Values from experiment

## Ca5Ga2N4 (orthorhombic)
Experimental results
density: 3.42 g/cm³

## BaZnFe6O11 (R-3m, Y-type hexagonal ferrite)
Experimental results
density: 5.41 g/cm³

## U (orthorhombic)
Experimental results
density: 19.1 g/cm³

## SrF2 (260 K)
Experimental results
density: 4.286 g/cm³